magnesium monoxide (MgO)
Band gap: 7.8 eV

LaMgZn2
Band gap: 0 eV